When Ni (for O, 1323 K) is measured, the diffusion coefficient is 7.8e-09 cm²/s.

When Cu0.948Zn0.052 (α, partial (intrinsic) coefficient from interdiffusion with markers, for Zn, 1128 K) is measured, the diffusion coefficient is 1.2e-09 cm²/s.

When SiC (near-surface region, Al surface concentration about 1e21 cm-3, for Al, 2473 K) is measured, the diffusion coefficient is 5.6e-14 cm²/s.

Researchers measured La1.9Sr0.1NiO4 (K2NiF4 type, tracer self-diffusion, oxygen-hyperstoichiometric (O4+delta), for O, 1073 K) and found that its diffusion coefficient is 1.3e-08 cm²/s.

Researchers measured LiNbO3 (for Ti, 1273 K) and found that its diffusion coefficient is 4.4e-13 cm²/s.

When C (Fd-3m, diamond, effective, type Ib with 2e19 cm-3 nitrogen, for D, 1023 K) is measured, the diffusion coefficient is 1.4e-14 cm²/s.

When Si (n-type, doped with 1e20 cm-3 P, for Co, 973 K) is measured, the diffusion coefficient is 2e-09 cm²/s.

Researchers measured Fe0.57Al0.43 (for H, 298 K) and found that its diffusion coefficient is 4.46e-06 cm²/s.

Researchers measured Co (polycrystal, ferromagnetic range, for V, 1273 K) and found that its diffusion coefficient is 3.41e-12 cm²/s.

Researchers measured Bi2Ga4O9 (Pbam, powder, 18O tracer, mean crystal radius 197 nm, for O, 1073 K) and found that its diffusion coefficient is 1.6e-16 cm²/s.

When AgSbS2 (polycrystal, for Ag, 673 K) is measured, the diffusion coefficient is 4e-07 cm²/s.

When Ni0.826Cr0.097Al0.077 (ternary interdiffusion, diagonal term CrCr, Ni as solvent, for Cr, 1373 K) is measured, the diffusion coefficient is 1.15e-10 cm²/s.